Researchers measured Li0.5Fe2.5O4 (polycrystal, non-oriented polycrystal, 298 K) and found that its saturation magnetostriction is -8 10⁻⁶.
Researchers measured Ho3Fe5O12 (along [111], 298 K) and found that its saturation magnetostriction is -4 10⁻⁶.
When Fe0.55Co0.45 (maximum strain, peak in composition dependence, 298 K) is measured, the saturation magnetostriction is 80 10⁻⁶.
Researchers measured Fe0.229Ni0.771 (quenched, disordered, along [111], 298 K) and found that its saturation magnetostriction is 1.7 10⁻⁶.